Laboratory data

formula, source, density [g/cm³]
"ThB6 (cubic, theoretical density)", lab-measured, 7.09
Er5Si3, lab-measured, 8.267
WC, lab-measured, 15.7
PrBr3 (P63/m), lab-measured, 5.25
Cu(UO2)3(SeO3)3(OH)2(H2O)7 (marthozite), lab-measured, 4.4
"(H3O)Fe3(SO4)2(OH)6 (R-3m, hydronium jarosite)", lab-measured, 3.01
"WS2 (tungstenite, calculated from X-ray cell)", lab-measured, 7.732
"FeS2 (pyrite, from specific gravity)", lab-measured, 5
"KNO3 (α, 289 K)", lab-measured, 2.11
"Ca2B5SiO9(OH)5 (P21/c, howlite, specific gravity)", lab-measured, 2.58
"ZrSi (Pnma, B27 orthorhombic)", lab-measured, 5.56
Al (bulk metal), lab-measured, 2.7
"MgSiO3 (Pbca, enstatite, 293 K)", lab-measured, 3.18
TiC0.96, lab-measured, 4.93
"NaAgIn2GeS6 (monoclinic, calculated from X-ray cell)", lab-measured, 3.94
MgCO3 (specific gravity), lab-measured, 3.04
VB2, lab-measured, 5.1
Ag0.855Cd0.145 (85Ag-15Cd by weight), lab-measured, 10.17
"Rb2In4O7 (P-31m, directly measured density)", lab-measured, 6.04
Na2SeO4(H2O)10, lab-measured, 1.6
"TiFeSi (Ima2, ordered Fe2P-type superstructure, orthorhombic, directly measured density)", lab-measured, 5.57
Ru (printed as specific gravity), lab-measured, 12.2
Np, lab-measured, 19.8
"H2O (ice I, 273 K)", lab-measured, 0.9168